Task: give the experimental result for Si (acceptor, dislocated crystal, corrected for electrostatic shift, for dislocation).
Answer: defect level above the valence band 0.37 eV

Task: give the experimental result for Si (donor level, apparent activation energy, for Pt).
Answer: defect level above the valence band 0.32 eV

Q: What defect level above the valence band has been measured for Si (acceptor, gold level Au(2), for Au)?
A: 0.62 eV.

Task: give the experimental result for Ge (acceptor, for Hg).
Answer: defect level above the valence band 0.089 eV

Q: What defect level above the valence band has been measured for Si (for V)?
A: 0.35 eV.

Q: What defect level above the valence band has been measured for GaAs (acceptor, Ga site, approximate, for Cu)?
A: 0.15 eV.

Q: What defect level above the valence band has been measured for GaP (F-43m, acceptor, for Si)?
A: 0.21 eV.

Q: What defect level above the valence band has been measured for GaP (F-43m, zincblende, shallow acceptor, Ga site, for Zn)?
A: 0.0697 eV.

Q: What defect level above the valence band has been measured for CdTe (donor (0/+), substitutional on cation site, for V)?
A: 0.74 eV.

Task: give the experimental result for Si (Si-NL19 EPR centre in irradiated Fe-doped Si, assigned to (FeiV)+, for interstitial Fe-vacancy pair).
Answer: defect level above the valence band 0.51 eV

Task: give the experimental result for GaP (acceptor, for Co).
Answer: defect level above the valence band 0.41 eV

Q: What defect level above the valence band has been measured for GaAs (F-43m, zincblende, acceptor, for Ge)?
A: 0.038 eV.

Q: What defect level above the valence band has been measured for C (Fd-3m, diamond, acceptor, low concentration, for B)?
A: 0.37 eV.

Task: give the experimental result for Si (hole trap, tentative identification, p-type Si with oxygen precipitates, for Fe-O complex).
Answer: defect level above the valence band 0.29 eV

Q: What defect level above the valence band has been measured for Cd0.8Zn0.2Te (acceptor, donor on Te site, for Cd vacancy-donor complex (A centre))?
A: 0.15 eV.

Q: What defect level above the valence band has been measured for Si (acceptor, from temperature dependence of current, for In)?
A: 0.158 eV.